Experimental results

| compound | refractive index, lab-measured |
|---|---|
| CaTiO3 (at 590 nm, perovskite, least principal value) | 2.3 |
| CaSiO3 (at 589 nm, wollastonite, middle principal value) | 1.628 |
| Si (at 400 nm) | 5.57 |
| ZnS (F-43m, at 486 nm, sphalerite, 286 K) | 2.435 |
| KF(HF)2 (at 589 nm, least principal value) | 1.305 |
| Na2Fe5Si8O22(OH)2 (C2/m, at 589 nm, riebeckite, least principal value) | 1.702 |
| SbTaO4 (Pna21, at 589 nm, stibiotantalite, natural mineral, middle principal value) | 2.404 |
| RbFe(SeO4)2(H2O)12 (at 589 nm, 291 K) | 1.507 |
| Na2Si2O5 (amorphous, at 546.1 nm) | 1.51 |
| Na16(Si4O6(OH)5)2(Si8O15(OH)6)(OH)10(H2O)28 (C2, at 589 nm, revdite, natural, Khibiny, least principal value) | 1.46 |
| Cu (at 660 nm) | 0.0897 |
| NH4V(SO4)2(H2O)12 (alum, cubic, yellow light) | 1.4751 |
| PbCO3 (Pnma, at 512.9 nm, cerussite, least principal value) | 1.8141 |
| CuInSe2 (I-42d, at 1400 nm, chalcopyrite, 300 K) | 2.7 |
| InN (3e+20 carriers per cm³, at 821 nm, wurtzite, heavily doped, 300 K) | 2.93 |
| Pb4Zn2(SO4)(SiO4)(Si2O7) (at 589 nm, queitite, least principal value) | 1.899 |
| Lu1.8Gd0.2SiO5 (Ce-doped) | 1.8 |
| Sb2O3 (at 589 nm, valentinite, along a) | 2.35 |
| MgF2 (at 589 nm, sellaite, least principal value) | 1.378 |
| CsHgCl3 (at 589 nm) | 1.779 |
| (PbO)3(UO3)5(P2O5)2(H2O)12 (at 589 nm, dewindtite, least principal value) | 1.762 |
| Cs2Mg(SO4)2(H2O)6 (at 656 nm, greatest principal value) | 1.4892 |
| SiC (F-43m, zincblende) | 2.6 |
| LiAlSi2O6 (at 589 nm, spodumene, least principal value) | 1.656 |